{"formula": "Rh (Rh 3d3/2, C 1s reference 285.0 eV, for Rh)", "source": "experimental", "core-level binding energy [eV]": 311.8}
{"formula": "Sn (4p, for Sn)", "source": "experimental", "core-level binding energy [eV]": 84}